Laboratory data

| formula | Curie-Weiss temperature [K], experimental |
|---|---|
| CoCl2 | 38.1 |